Measured properties

## VO2 (298 K)
Measured results
standard entropy: 51 J/(mol K)

## Fe7Se8 (298 K)
Measured results
standard entropy: 613.8 J/(mol K)

## MnSi1.7 (tetragonal, 298 K)
Measured results
standard entropy: 56.1 J/(mol K)

## U (A, 298 K)
Measured results
standard entropy: 50.374 J/(mol K)

## AuCl3 (298 K)
Measured results
standard entropy: 148.1 J/(mol K)

## SiO2 (alpha quartz)
Measured results
standard entropy: 41.8 J/(mol K)

## Ba(OH)2(H2O)8 (298 K)
Measured results
standard entropy: 422.6 J/(mol K)

## Ge (298 K)
Measured results
standard entropy: 31.19 J/(mol K)